- Be2SiO4 (phenakite, red light, along c): refractive index (experimental) 1.7
- AlPO4 (P3121, berlinite, mean of ordinary and extraordinary indices, wavelength not clearly stated): refractive index (experimental) 1.5
- Te (at 775 nm, along c): refractive index (experimental) 6.8
- ZnSe (at 10000 nm, approximate value, near 1000 cm-1, 298 K): refractive index (experimental) 2.4
- NaOH (at 589 nm, orthorhombic, greatest principal value): refractive index (experimental) 1.5
- C (Fd-3m, diamond): refractive index (experimental) 2.4
- Na2Si2O5 (at 589 nm, greatest principal value): refractive index (experimental) 1.5
- CsBr (at 589 nm, 8-coordinated Cs): refractive index (experimental) 1.7
- NH4H2PO4 (at 589 nm, least principal value): refractive index (experimental) 1.5
- Ge (Fd-3m, at 12000 nm, diamond): refractive index (experimental) 4
- HIO3 (at 650 nm, α, middle principal value): refractive index (experimental) 2
- Mg3.36Fe3.64Si8O22F2 (at 589 nm, cummingtonite, monoclinic, greatest principal value): refractive index (experimental) 1.6
- Ca3(VO4)2 (R3c, at 2720 nm, II, trigonal, in the basal plane, 295 K): refractive index (experimental) 1.8
- Re (at 886 nm, in the basal plane): refractive index (experimental) 3.2
- SbSBr (at 570 nm, along a): refractive index (experimental) 2.6
- HIO3 (at 633 nm, α, along a): refractive index (experimental) 2